| compound | refractive index, measured |
|---|---|
| CaF2 (Fm-3m, at 589 nm, fluorite, natural mineral) | 1.4 |
| BeAl2O4 (chrysoberyl, cymophane) | 1.8 |
| Pb5(AsO3)3Cl (at 687 nm, finnemanite, along c) | 2.3 |
| Cs2Mg(SO4)2(H2O)6 (at 589 nm, Tutton's salt, least principal value) | 1.5 |
| Y3Al5O12 (at 1000 nm, garnet, doped with 0.725 wt% Nd) | 1.8 |
| Ni (at 200 nm, 298 K) | 1.2 |
| Mg3B2O6 (at 589 nm, kotoite, single tabulated index) | 1.7 |
| CaAl2Si2O8 (anorthite, approximate, mean index) | 1.6 |
| Al2PO4(OH)3 (at 589 nm, augelite, natural crystal, White Mountain, California, greatest principal value) | 1.6 |
| Ca5(PO4)3F (at 589 nm, fluorapatite, synthetic, in the basal plane) | 1.6 |
| SrSO4 (at 589 nm, orthorhombic, middle principal value) | 1.6 |
| NaH2PO4(H2O) (at 589 nm, greatest principal value, 298 K) | 1.5 |
| Zr(SO4)2(H2O)4 (Fddd, at 589.3 nm, orthorhombic, greatest principal value) | 1.7 |
| SiO2 (at 589 nm, quartz, natural mineral, in the basal plane) | 1.5 |
| PbMoO4 | 2.3 |
| BaTiO3 (at 546 nm, tetragonal, along c, 298 K) | 2.4 |
| LiAlSi4O10 (P2/c, at 589 nm, petalite, least principal value) | 1.5 |
| MnTiO3 (at 589 nm, least principal value) | 2.2 |
| BaTiO3 (at 633 nm, in the basal plane) | 2.4 |
| CaSiO3 (at 589 nm, wollastonite, greatest principal value) | 1.6 |
| NH4H2AsO4 (at 750 nm, along c) | 1.5 |
| NaH2PO4(H2O)1 (at 589 nm, anisotropic crystal) | 1.5 |
| SiC (at 632.8 nm, along c) | 2.7 |
| KAl3Si3O10(OH)2 (at 589 nm, muscovite, greatest principal value) | 1.6 |